Laboratory data

Experiments find that LiNbO3 (at 633 nm, main component) has a Pockels coefficient of 33 pm/V.
Experiments find that NH4H2PO4 (at 656 nm, r63, unclamped) has a Pockels coefficient of -8.5 pm/V.
Experiments find that ZnTe (at 10600 nm, cubic (-43m), r41) has a Pockels coefficient of 3.9 pm/V.
Experiments find that GaAs (r41 = r52 = r63) has a Pockels coefficient of 1.1 pm/V.
Experiment gives PbTiO3 (at 633 nm, tetragonal 4mm, r33, clamped (high frequency)) a Pockels coefficient of 5.9 pm/V.
Experiments find that InP (unclamped, 298 K) has a Pockels coefficient of 1.4 pm/V.
Experiments find that RbTiOPO4 (at 633 nm, r13) has a Pockels coefficient of 11 pm/V.
Experiments find that KNbO3 (at 633 nm, orthorhombic mm2, r33, unclamped) has a Pockels coefficient of 64 pm/V.